Reported measurements

| composition | bond length [Å], measured |
|---|---|
| CF (for C-C) | 1.54 |
| CaSO4(H2O)2 (C2/c, gypsum, for S-O) | 1.49 |
| NaCl (for Na-Cl) | 2.8 |
| Cs2MoO4 (Pnma, uncorrected value, for Mo-O) | 1.773 |
| ZnGeN2 (Pna21, wurtzite-related, mean of 4 bonds, for Zn-N) | 2.02 |
| YBa2Cu3O6.66 (Pmmm, powder, orthorhombic, Cu2-O3 in-plane bond, for Cu-O, 296 K) | 1.956 |
| YBa2(Cu0.983Co0.017)3O7 (powder, tetragonal, short Co-O shell around Co dopant; oxygen content 7-delta, for Co-O) | 1.75 |
| Yb2Fe3O7 (P63/mmc, for Yb-O) | 2.23 |